Laboratory data

Experiment gives N2H4 (solid) a melting point of 1 °C.
Experiment gives HgTl2SiSe4 (incongruent) a melting point of 430 °C.